| formula | unit cell, lab-measured |
|---|---|
| Al2F2SiO4 (orthorhombic) | a = 4.65 Å, b = 8.798 Å, c = 8.397 Å |
| H2O (ice Ic (cubic)) | a = 6.35 Å |
| Gd2Cl3 (Gd2Cl3 type) | b = 3.9 Å |
| K6Al4Si6O20B(OH)4Cl (kalborsite) | a = 9.851 Å, c = 13.06 Å |
| EuBa2Cu3O7 (ceramic, orthorhombic YBa2Cu3O7 type) | a = 3.85 Å, b = 3.9 Å, c = 11.7 Å |
| Ag2Te (hessite, monoclinic) | a = 8.13 Å, b = 4.48 Å, c = 8.09 Å |
| H2O (P42/nmc, ice VI, high-pressure phase held at 1 atm, 98 K) | a = 6.27 Å, c = 5.79 Å |
| Ti (Im-3m, bcc, at the alpha-beta transition, 1155 K) | a = 3.32 Å |
| BaCa(CO3)2 (barytocalcite) | a = 8.134 Å, b = 5.229 Å, c = 6.547 Å |
| CsPbBr3 (perovskite type) | a = 5.874 Å |
| CrSe (P63/mmc, NiAs type) | a = 3.691 Å, c = 6.031 Å |
| Ag2(UO2)(SeO3)2 (P21/n setting) | a = 5.856 Å, b = 6.505 Å, c = 21.164 Å |
| CoAl2O4 (Fd-3m, spinel) | a = 8.104 Å |
| LaAlO3 (cubic, high-temperature phase, above 435 C) | a = 3.81 Å |
| CdIn2S4 (Fd-3m, spinel) | a = 10.819 Å |
| BaNiO3 (P63mc, powder, hexagonal) | c = 4.832 Å |
| Cu0.903Zn0.097 (Fm-3m, fcc) | a = 3.64 Å |
| KCuCl3 | b = 13.87 Å, c = 4.05 Å |
| Cs2PaCl6 (P-3m1, K2GeF6 type) | a = 7.546 Å, c = 6.056 Å |
| PbCl2 (cotunnite (Pnmb), 299 K) | a = 4.535 Å, c = 9.05 Å |
| KMnF3 (Pm-3m, cubic perovskite, 298 K) | a = 4.191 Å |
| PuC2 (tetragonal) | a = 3.63 Å, c = 6.094 Å |
| Ca (fcc) | a = 5.58 Å |
| AsS (pararealgar) | a = 9.909 Å, b = 9.655 Å, c = 8.502 Å |
| LaTe (Fm-3m, powder, NaCl structure) | a = 6.43 Å |
| KEr(MoO4)2 | a = 5.063 Å, b = 18.25 Å, c = 7.917 Å |
| Pb5S2I6 (monoclinic) | a = 14.33 Å |
| Cu2GeS3 (low-temperature form, 298 K) | a = 5.327 Å, c = 5.215 Å |
| Co2(OH)3Br (II) | b = 6.43 Å |
| Mg3Si2O5(OH)4 (antigorite, natural serpentinite sample, orthorhombic six-layer cell) | a = 5.301 Å |
| Ag2CO3 (monoclinic) | a = 4.851 Å, b = 9.544 Å, c = 3.253 Å |
| V3Rh5 (ε, orthorhombic) | b = 9.276 Å |